Measured properties

NaCl (Fm-3m, rocksalt, isothermal, from compiled elastic constants, 298 K) by measurement -> bulk modulus 23.71 GPa
KCl (cubic, from single-crystal elastic constants, 293 K) by measurement -> bulk modulus 17.4 GPa
Sn (semiconducting form) by measurement -> bulk modulus 42.5 GPa
InSb (from single-crystal elastic constants, 600 K) by measurement -> bulk modulus 38.9 GPa